Reported measurements

When Cu2GeSe3 (298 K) is measured, the unit cell is a = 5.589 Å, c = 5.485 Å. When RbC60 (fcc rock-salt, 473 K) is measured, the unit cell is a = 14.08 Å. Researchers measured RbBa2GeS4Cl (monoclinic) and found that its unit cell is a = 9.686 Å, b = 8.595 Å, c = 12.269 Å. Researchers measured K2Hg3Sn2S8 (α, orthorhombic) and found that its unit cell is b = 9.853 Å. Researchers measured ZnMg2Sb2 (P-3m1, D5_2) and found that its unit cell is c = 7.15 Å. Researchers measured Cr5Al8 (D8_10 type) and found that its unit cell is a = 12.72 Å, c = 7.93 Å. Researchers measured Th0.0625WO3 (cubic tungsten bronze) and found that its unit cell is a = 3.812 Å. When OsSi (Pm-3m, CsCl type) is measured, the unit cell is a = 2.963 Å. Researchers measured MoO2 (monoclinic, distorted rutile) and found that its unit cell is a = 5.611 Å, b = 4.856 Å, c = 5.628 Å. When PrNiO3 (R-3c, rhombohedral R-3c, hexagonal axes, 873 K) is measured, the unit cell is a = 5.461 Å, c = 13.132 Å. Researchers measured NiU6 (tI28) and found that its unit cell is a = 10.37 Å. Researchers measured Cs2Sn3Se7 and found that its unit cell is a = 23.214 Å, b = 13.679 Å, c = 14.657 Å.